Values from experiment

formula	work of adhesion (experimental) [J/m²]
C (diamond, liquid alloy, with Cu0.94Cr0.06, 1423 K)	2.7
Be (liquid metal, in vacuum, with Al, 1033 K)	0.24
C (graphite, liquid metal, with Cu)	0.32
Cu (liquid metal, 200 K above melting, no ultrasound, with Sn0.144Pb0.856)	0.81
SiO2 (adhesion of two- to five-layer graphene, with C)	0.31
ZrB2 (liquid metal, with Ni)	2
Al2O3 (liquid metal, with Ni, 1773 K)	1.2
SiC (liquid metal, with Ag, 1373 K)	0.35
BN (cubic, liquid metal, in vacuum, with Cu, 1373 K)	0.36
Al2O3 (solid metal, with Fe)	0.8
ZrO2 (ceramic, liquid Si, helium atmosphere, with Si, 1723 K)	0.65
Al2O3 (R-3c, (0001) face, α, liquid metal, in Ar + H2, with Ag)	0.44
Al2O3 (R-3c, (0001) face, α, solid metal particles, with Cu)	0.61